Values from experiment

composition	Seebeck coefficient (measured) [μV/K]
Cu3Pt (ordered, 298 K)	-5
Sc (older Pb reference scale, 200 K)	-16.3
Sb (typical value, near room temperature, varies with purity and orientation, 298 K)	40
Mo (older Pb reference scale, 80 K)	-0.2
Pb (300 K)	-1.05
Na0.005K0.005Sn0.99Se (polycrystal, 7.2e+19 carriers per cm³, p-type, perpendicular to pressing direction, 773 K)	374.7
VB2	9.2
K (273 K)	-12.8
NbSe2 (film, contact-printed film, 298 K)	14
CeFe2Co2Sb12 (Im-3, polycrystal, 6.5e+20 carriers per cm³, filled skutterudite, p-type, 98% dense, 298 K)	125
Mg2Si0.8Sn0.2 (1.7e+20 carriers per cm³, n-type, Sb-doped (y = 0.01), 298 K)	-85
CeNiGeH1.6 (positive peak, approximate value, 125 K)	38
Bi2Te3 (polycrystal, 6e+19 carriers per cm³, n-type, ball milled 3 h, hot pressed or annealed 450 C)	-127
TiAl3	4.5
Co (electrodeposited interconnected nanowire network, 298 K)	-28
V4O7 (metallic phase, above 250 K transition)	-10
Rh (100 K)	0.8
Y (older Pb reference scale, in the basal plane, 200 K)	-1.9
Bi (bulk)	-65
Ga (older Pb reference scale, along [100], 300 K)	1.78
Co3S4	4.8
VC0.85 (cubic)	-2.9
Na (300 K)	-6.3
TaS3 (monoclinic, metallic state above Peierls transition, 298 K)	-1